Laboratory data

formula & method & hyperfine field [T] \\
\hline
FeSn1.95Sb0.05 (for Sn, 300 K) & experiment & 2.45 \\
Fe0.83Si0.17 (Fe with 4 Si nearest neighbours, for Fe) & experiment & 19.37 \\
FeNi (powder, ordered, minor component in annealed mechanically alloyed Fe60Ni40, for Fe, 298 K) & experiment & 29 \\
Fe3O4 (Fd-3m, magnetite, inverse spinel, tetrahedral A site, nearly stoichiometric corrosion product, for Fe, 300 K) & experiment & 49.14 \\
Ho0.01Gd0.99Fe2 (for Ho, 1.4 K) & experiment & 788.1 \\
K2FeF5 (powder, extrapolated to 0 K, for Fe, 0 K) & experiment & 41 \\
Gd2Fe14B (16k1 site, for Fe, 85 K) & experiment & 33.25 \\
Nd3Fe24.5Cr4.5 (Fe site type 2, for Fe, 4.2 K) & experiment & 22.9 \\
Ca0.5La0.5FeO2.701 (powder, perovskite, octahedral Fe3+, S=5/2, 29% component, for Fe) & experiment & 51.99 \\
Y3Fe5O12 (Ia-3d, garnet, tetrahedral d site, for Fe, 300 K) & experiment & 39.3 \\
Nd2Fe17H2.4 (R-3m, polycrystal, Th2Zn17 type, average over sites, for Fe, 293 K) & experiment & 22.5 \\
SrFe11O19 (P63/mmc, powder, magnetoplumbite, 4f1 site, nominal Fe-deficient composition, for Fe, 298 K) & experiment & 49 \\